composition & method & unit cell \\
\hline
UO2 (fcc, 298 K) & experiment & a = 5.469 Å \\
ZnY6Ge2S14 & experiment & a = 9.77 Å, c = 5.8 Å \\
SmF3 (YF3 type) & experiment & a = 6.676 Å, b = 7.062 Å, c = 4.411 Å \\
Ni45Co5Mn40Sn10 (monoclinic martensite) & experiment & a = 4.405 Å, b = 5.642 Å, c = 21.68 Å \\
Pb4Sn4FeSb2S13 (incaite) & experiment & a = 17.29 Å, b = 5.79 Å, c = 5.83 Å \\
Ca4Lu6Si6O24(OH)2 (apatite, hydrothermally synthesized) & experiment & a = 9.35 Å, c = 6.74 Å \\
LiMn2O4 (Fd-3m, spinel) & experiment & a = 8.242 Å \\
Ag3.91Ba6Sn4.02S16 (cubic) & experiment & a = 14.742 Å \\
UN2 (Fm-3m, fluorite type) & experiment & a = 5.32 Å \\
MnFe2O4 (Fd-3m, spinel, 1523 K) & experiment & a = 8.615 Å \\
Er6MnGe2S14 (hexagonal) & experiment & a = 9.695 Å \\
BaNd0.5Nb0.5O3 (tetragonal perovskite, cell of 8 formula units) & experiment & c = 8.54 Å \\
Co(NH3)6ZnCl4Cl & experiment & a = 21.219 Å, b = 7.653 Å, c = 8.106 Å \\
KH2PO4 (I-42d, tetragonal) & experiment & a = 7.453 Å, c = 6.974 Å \\
Li(N2H5)BeF4 (298 K) & experiment & a = 9.811 Å, b = 8.88 Å, c = 5.139 Å \\
CaMn14SiO24 (I41/acd, braunite-2Q) & experiment & a = 9.424 Å, c = 37.78 Å \\